{"formula": "Pb0.96La0.04(Zr0.55Ti0.45)0.99O3 (ceramic)", "source": "lab-measured", "piezoelectric coefficient d33 [pC/N]": 490}
{"formula": "GaN (P63mc, wurtzite)", "source": "lab-measured", "piezoelectric coefficient d33 [pC/N]": 3.7}
{"formula": "Bi0.429Na0.429Ba0.117Ag0.0225Li0.0025Ti0.975Nb0.025O3 (ceramic, perovskite, poled ceramic, over 95% dense)", "source": "lab-measured", "piezoelectric coefficient d33 [pC/N]": 155}
{"formula": "K0.5Na0.5NbO3 (orthorhombic)", "source": "lab-measured", "piezoelectric coefficient d33 [pC/N]": 160}
{"formula": "(K0.5Na0.5)0.97(Nb0.96Sb0.04)O3 (ceramic, 0.2 wt% CeO2 added, sintered at 1100 C)", "source": "lab-measured", "piezoelectric coefficient d33 [pC/N]": 159}
{"formula": "Pb(Zn0.3333Nb0.6667)0.5(Zr0.47Ti0.53)0.5O3 (ceramic, perovskite, 0.5 wt% Li2CO3 added, sintered at 950 C, poled)", "source": "lab-measured", "piezoelectric coefficient d33 [pC/N]": 278}
{"formula": "(Pb0.994La0.004)(Zr0.95Ti0.05)0.98Nb0.02O3 (ceramic)", "source": "lab-measured", "piezoelectric coefficient d33 [pC/N]": 70}
{"formula": "Bi0.55Pb0.45Ni0.275Ti0.725O3 (ceramic)", "source": "lab-measured", "piezoelectric coefficient d33 [pC/N]": 293}
{"formula": "PbTiO3 (ceramic, tetragonal perovskite, doped with 4 mol% Nb, poled at 200 C and 60 kV/cm)", "source": "lab-measured", "piezoelectric coefficient d33 [pC/N]": 40}
{"formula": "SbSI (298 K)", "source": "lab-measured", "piezoelectric coefficient d33 [pC/N]": 1300}
{"formula": "Bi3TiNbO9 (ceramic, hot-pressed)", "source": "lab-measured", "piezoelectric coefficient d33 [pC/N]": 15}
{"formula": "PbZr0.52Ti0.48O3 (ceramic, sintered in air, poled at 4 MV/m)", "source": "lab-measured", "piezoelectric coefficient d33 [pC/N]": 114}